Experimental results

When FeO (type 2 ordering) is measured, the magnetic order is antiferromagnetic.

Researchers measured Fe0.65Ni0.35 (disordered alloy) and found that its magnetic order is ferromagnetic.

When FeRh (CsCl type, becomes ferromagnetic above 65 °C) is measured, the magnetic order is antiferromagnetic.

Researchers measured GdNi2 (cubic Laves) and found that its magnetic order is ferromagnetic.